Measurements on Co (293 K) yield a resistivity of 6.2 μΩ cm.
Measurements on Cu0.903Zn0.097 (10 wt% Zn, 293 K) yield a resistivity of 4 μΩ cm.
Measurements on K (bcc) yield a resistivity of 6.2 μΩ cm.
By experiment, one obtains for Cu0.284Ni0.716 (alloy, composition converted from wt%, 100 K) a resistivity of 27 μΩ cm.
Measurements on Mo (bcc) yield a resistivity of 5.3 μΩ cm.
By experiment, one obtains for Ta (99.96% pure, 293 K) a resistivity of 12 μΩ cm.
By experiment, one obtains for Zn (P63/mmc, hcp, in the basal plane) a resistivity of 5.4 μΩ cm.
Measurements on W (conductivity, 293 K) yield a resistivity of 5.5 μΩ cm.
Measurements on Ag (electrolytic silver, 465 K) yield a resistivity of 2.6 μΩ cm.
By experiment, one obtains for Ni0.9Cr0.1 (solid solution, 10 at.% solute, 273 K) a resistivity of 62 μΩ cm.
Measurements on Ir (ideal, residual resistivity subtracted, 273 K) yield a resistivity of 4.7 μΩ cm.
Measurements on La1.8Sr0.2CuO4 (normal state, just above Tc, along c, 30 K) yield a resistivity of 25000 μΩ cm.